Reported measurements

According to lab measurements, NH4H2PO4 (at 550 nm, r63, 298 K) has a Pockels coefficient of 8.6 pm/V.
According to lab measurements, ZnSe (cubic, r41, unclamped) has a Pockels coefficient of 1.8 pm/V.
In the laboratory, LiNbO3 (at 633 nm, r51, clamped) shows a Pockels coefficient of 18 pm/V.
In the laboratory, BaTiO3 (tetragonal perovskite, r42 = r51) shows a Pockels coefficient of 1640 pm/V.
In the laboratory, LiTaO3 (r33, unclamped, 298 K) shows a Pockels coefficient of 33 pm/V.
In the laboratory, (NH4)H2PO4 (at 633 nm, r41, unclamped) shows a Pockels coefficient of 23 pm/V.
According to lab measurements, GaP (at 630 nm, cubic, -43m, r41, clamped) has a Pockels coefficient of 1.1 pm/V.
In the laboratory, Li2B4O7 (at 633 nm, tetragonal, r51, unclamped) shows a Pockels coefficient of -0.11 pm/V.
According to lab measurements, LiNbO3 (at 633 nm, r13, clamped and unclamped equal, absolute value, congruent, 1 mol% ZrO2) has a Pockels coefficient of 8 pm/V.
In the laboratory, ZnS (at 633 nm, zincblende, r41, unclamped) shows a Pockels coefficient of -1.9 pm/V.
In the laboratory, GaAs (r41 = r52 = r63) shows a Pockels coefficient of 1.6 pm/V.
According to lab measurements, NH4H2PO4 (r41) has a Pockels coefficient of 21 pm/V.
According to lab measurements, CdSe (r33) has a Pockels coefficient of 4.3 pm/V.
According to lab measurements, CdTe (at 1000 nm, r41, 298 K) has a Pockels coefficient of 4.5 pm/V.
According to lab measurements, CdS (at 10600 nm, hexagonal 6mm, rc = r33 - (no/ne)^3 r13, unclamped) has a Pockels coefficient of 5.2 pm/V.
In the laboratory, LiTaO3 (at 633 nm, r33, near-stoichiometric composition) shows a Pockels coefficient of 31 pm/V.
In the laboratory, BaTiO3 (r51) shows a Pockels coefficient of 1300 pm/V.
In the laboratory, ZnS (P63mc, at 633 nm, wurtzite, r33, clamped) shows a Pockels coefficient of 1.9 pm/V.
According to lab measurements, LiNbO3 (effective combined coefficient r_c = r33 - (no/ne)^3 r13, not a single tensor component) has a Pockels coefficient of 20 pm/V.
According to lab measurements, GaP (at 1000 nm) has a Pockels coefficient of 1 pm/V.
In the laboratory, K3Li2Nb5O15 (r33, unclamped) shows a Pockels coefficient of 79 pm/V.
In the laboratory, CdS (at 1150 nm, hexagonal 6mm, rc = r33 - (no/ne)^3 r13, unclamped) shows a Pockels coefficient of 6.2 pm/V.
In the laboratory, LiTaO3 (trigonal (3m), r13, high frequency) shows a Pockels coefficient of 7.9 pm/V.
According to lab measurements, LiNbO3 (at 633 nm, trigonal, r22) has a Pockels coefficient of 3.4 pm/V.
In the laboratory, NH4H2PO4 (at 546 nm, component printed as r3, 153 K) shows a Pockels coefficient of 16 pm/V.
According to lab measurements, ZnTe (at 633 nm, cubic, r41, unclamped (low frequency)) has a Pockels coefficient of 4 pm/V.
According to lab measurements, BaTiO3 (at 546 nm, tetragonal, effective rc = r33-(no/ne)^3 r13, unclamped) has a Pockels coefficient of 108 pm/V.
In the laboratory, LiNbO3 (at 633 nm, r22, unclamped, static field, single domain) shows a Pockels coefficient of 6.4 pm/V.
In the laboratory, Ba2NaNb5O15 (r13, clamped) shows a Pockels coefficient of 7 pm/V.
According to lab measurements, LiTaO3 (r22, clamped) has a Pockels coefficient of 1 pm/V.
According to lab measurements, LiNbO3 (at 633 nm, r22, unclamped, absolute value, congruent, 2 mol% ZrO2, 298 K) has a Pockels coefficient of 5.2 pm/V.
In the laboratory, Bi12TiO20 (at 632.8 nm, sillenite, r41, 298 K) shows a Pockels coefficient of 5.7 pm/V.